Reported measurements

H2 (solid, para + 0.5% ortho, 2.5 K) | experimental | thermal conductivity 100 W/(m K)
HfO2 (ceramic, 300 K) | experimental | thermal conductivity 1.5 W/(m K)
(Mg0.93Fe0.07)2SiO4 (forsterite, 298 K) | experimental | thermal conductivity 5.125 W/(m K)
Zn (P63/mmc, hcp, solid at melting point, 692.7 K) | experimental | thermal conductivity 96.2 W/(m K)